## Al2SiO4F2 (topaz)
Measured results
Knoop hardness: 1190 kgf/mm²

## Al2O3 (ceramic, 99+% alumina, sintered, 1000 g load)
Measured results
Knoop hardness: 2000 kgf/mm²

## Cr2O3 (ceramic)
Measured results
Knoop hardness: 1300 kgf/mm²

## Fe3Al2(SiO4)3 (garnet, 100 g load)
Measured results
Knoop hardness: 1360 kgf/mm²

## SiO2 (quartz, approximate value)
Measured results
Knoop hardness: 820 kgf/mm²

## SiO2 (quartz, 100 g load, average)
Measured results
Knoop hardness: 820 kgf/mm²

## GaAs (25 g load, orientation-dependent)
Measured results
Knoop hardness: 750 kgf/mm²

## AgCl0.5Br0.5 (cubic)
Measured results
Knoop hardness: 13 kgf/mm²

## TiB2 (ceramic, molded from powder)
Measured results
Knoop hardness: 3300 kgf/mm²

## SiO2 (amorphous, fused quartz)
Measured results
Knoop hardness: 615 kgf/mm²

## TlBr (500 g load)
Measured results
Knoop hardness: 11.9 kgf/mm²

## GaP (300 K)
Measured results
Knoop hardness: 945 kgf/mm²